{"formula": "CuSbTe2 (293 to 573 K)", "source": "lab-measured", "linear thermal expansion coefficient [10⁻⁶/K]": 20}
{"formula": "V (bcc, 293 to 373 K)", "source": "lab-measured", "linear thermal expansion coefficient [10⁻⁶/K]": 8.3}
{"formula": "Ba3BiB3O9 (polycrystal, crystallized glass sample)", "source": "lab-measured", "linear thermal expansion coefficient [10⁻⁶/K]": 11}
{"formula": "SiO2 (amorphous, fused silica, 243 to 343 K)", "source": "lab-measured", "linear thermal expansion coefficient [10⁻⁶/K]": 0.43}
{"formula": "EuS (Fm-3m, NaCl structure, 298 K)", "source": "lab-measured", "linear thermal expansion coefficient [10⁻⁶/K]": 14}
{"formula": "BaSmCo2O6 (double perovskite, oxygen-deficient (O6-delta), high-temperature range, may include chemical expansion, 773 to 1173 K)", "source": "lab-measured", "linear thermal expansion coefficient [10⁻⁶/K]": 19}
{"formula": "Mg2Al4Si4.91Ge0.09O18 (hexagonal cordierite (indialite structure), average over axes, (2a+c)/3, 298 to 1083 K)", "source": "lab-measured", "linear thermal expansion coefficient [10⁻⁶/K]": 1.8}
{"formula": "Co (P63/mmc, hcp (A3), mean, 273 to 373 K)", "source": "lab-measured", "linear thermal expansion coefficient [10⁻⁶/K]": 13}
{"formula": "FeTe2 (along c, 800 K)", "source": "lab-measured", "linear thermal expansion coefficient [10⁻⁶/K]": 22}
{"formula": "Ca(OH)2 (P-3m1, portlandite, CdI2 type, along c, 293 to 373 K)", "source": "lab-measured", "linear thermal expansion coefficient [10⁻⁶/K]": 33}
{"formula": "C (graphite, along a, 293 K)", "source": "lab-measured", "linear thermal expansion coefficient [10⁻⁶/K]": -1.2}
{"formula": "Be (at STP)", "source": "lab-measured", "linear thermal expansion coefficient [10⁻⁶/K]": 12}
{"formula": "BiB3O6 (along b, 173 to 573 K)", "source": "lab-measured", "linear thermal expansion coefficient [10⁻⁶/K]": 54}
{"formula": "HgS (cinnabar, along c, 298 K)", "source": "lab-measured", "linear thermal expansion coefficient [10⁻⁶/K]": 21}
{"formula": "NaAlSi3O8 (in the basal plane)", "source": "lab-measured", "linear thermal expansion coefficient [10⁻⁶/K]": 4}
{"formula": "HfC (873 K)", "source": "lab-measured", "linear thermal expansion coefficient [10⁻⁶/K]": 6.8}